- Al0.8Ga0.2As (at 827 nm, at about 1.5 eV): refractive index (lab-measured) 3.2
- Ca(UO2)2(AsO4)2 (at 589 nm, heated at 1000 degrees, in the basal plane): refractive index (lab-measured) 1.778
- Zn(H2O)(HOAsO3) (at 589 nm, koritnigite, greatest principal value): refractive index (lab-measured) 1.693
- Li2CO3 (C2/c, at 589 nm, monoclinic, least principal value): refractive index (lab-measured) 1.428
- CaF2 (Fm-3m, at 396 nm, fluorite, 291 K): refractive index (lab-measured) 1.4422
- Al2O3 (film, laser CVD film): refractive index (lab-measured) 1.63
- Ca3Al2Si3O12 (Ia-3d, at 589 nm, grossularite garnet, natural gem material): refractive index (lab-measured) 1.745
- TiO2 (I41/amd, at 589 nm, anatase, mean of principal indices): refractive index (lab-measured) 2.54
- KH2PO4 (in the basal plane): refractive index (lab-measured) 1.496
- CdGeAs2 (at 10600 nm, tetragonal, in the basal plane): refractive index (lab-measured) 3.5046
- BeMg3Al8O16 (at 589 nm, taaffeite, greatest principal value): refractive index (lab-measured) 1.722
- (NH4)4P2O7(H2O)1 (at 589 nm, monoclinic, middle principal value): refractive index (lab-measured) 1.498
- AgNO3 (Pbca, at 589 nm, orthorhombic, least principal value): refractive index (lab-measured) 1.729
- SiO2 (amorphous, film, at 2000 nm, coating material, approximate wavelength (near infrared)): refractive index (lab-measured) 1.44
- Ag3AsS3 (at 632.8 nm, proustite, along c, 293 K): refractive index (lab-measured) 2.7391
- ThO2 (film, at 550 nm, substrate 250 C): refractive index (lab-measured) 1.86